Reported measurements

composition	unit cell (measured)
Na2Ti7O15	a = 14.9 Å, b = 3.74 Å, c = 20.9 Å
Tl2S (rhombohedral)	a = 12.2 Å, c = 18.2 Å
Ca12Al14O33(H2O) (cubic, hydrated C12A7, about 1.4 wt% water)	a = 11.987 Å
RaI2 (BaI2 type, orthorhombic)	a = 5.42 Å, b = 9.22 Å, c = 10.93 Å